Reported measurements

composition	density (experimental) [kg/m³]
B4C (ceramic)	2516
Na2S(H2O)9 (298 K)	1420
Al2O3	4020
Cu (800 K)	8690
Nb (600 K)	8510
NH4CNS (293 K)	1305
Au (hard drawn)	19281
VOCl (298 K)	3340